- Pt (relative to 195Au/Pt source, for Pt): isomer shift (experimental) 0.06 mm/s
- FeCl2(H2O)4 (relative to iron metal at 290 K, for Fe, 77 K): isomer shift (experimental) 1.34 mm/s
- K2FeF5(H2O) (against metallic iron, for Fe, 298 K): isomer shift (experimental) 0.45 mm/s
- Fe2TiO5 (powder, monoclinic, against iron metal, for Fe, 25 K): isomer shift (experimental) 0.49 mm/s
- CaLaBaCu2.79Fe0.21O7 (P4/mmm, relative to metallic Fe at RT; doublet F/C, Fe at Cu(2) site, for Fe, 298 K): isomer shift (experimental) 0.278 mm/s
- FeNb0.5W0.5O4 (Fe2+ doublet, two-doublet fit, relative to Rh matrix, for Fe, 573 K): isomer shift (experimental) 0.63 mm/s
- TeO3 (relative to I-125 in Cu source, for Te): isomer shift (experimental) -1.07 mm/s
- Pb3.5FeSn4Sb2S13.5 (incaite, against SnO2; octahedral Sn4+, for Sn, 298 K): isomer shift (experimental) 1.13 mm/s